Values from experiment

By experiment, one obtains for Y2O3 a band gap of 5.8 eV.

Measurements on CdS (0 K) yield a band gap of 2.6 eV.

Measurements on InN (film, intrinsic, low electron concentration, optical absorption) yield a band gap of 0.7 eV.

By experiment, one obtains for ZnO (direct, 4 K) a band gap of 3.4 eV.